Reported measurements

formula	core-level binding energy (measured) [eV]
KBr (2p3/2, for K)	293.1
BaTiO3 (film, hexagonal, 3d3/2, nanocrystals in amorphous film, for Ba)	794.22
Mn2O3 (Mn 2p3/2, for Mn)	641.1
Dy (4f, final state 5K9, relative to Fermi level, for Dy)	10.5
FeS2 (Pa-3, pyrite, 2p3/2, Au 4f7/2 at 83.9 eV, for S, 298 K)	162.6
NaI (3p3/2, relative to conduction band bottom, for I)	875.8
LaMnO3 (2p1/2, Mn4+ component, for Mn)	654.1
TiO2 (amorphous, film, 1s, main deconvoluted peak, 8 nm thermal ALD film on Si, for O)	529.6
K (2s, for K)	378.6
B (1s, for B)	186.5
Pb (5p3/2, for Pb)	83.3
P (2s, for P)	189
FeS2 (film, 2p3/2, component in mixed corrosion film on steel, for Fe)	706.91
Fe (3s1/2, for Fe)	95
V2O5 (Pmmn, film, orthorhombic, 2p3/2, for V)	517.1
Pd0.7Ag0.3 (3d5/2, for Pd)	334.8
Dy (5p, doublet unresolved, for Dy)	26.3
CsF (1s1/2, for F)	685.1
C (graphite, 1s, approximate, for C)	284
Gd (4d, 9D multiplet component, for Gd)	142.6
CdO (3d5/2, for Cd)	405
CuO (2s, C1s at 285.0 eV, for O)	22
Ni0.94Mo0.06 ((110) face, fcc, 3d5/2, for Mo)	227.5
Ga (3s, relative to Fermi level, for Ga)	159.4